Measured properties

Experiment gives Pt0.903Mo0.097 a resistivity of 64 μΩ cm.
Experiment gives Pb (Fm-3m, fcc, 298 K) a resistivity of 20.6 μΩ cm.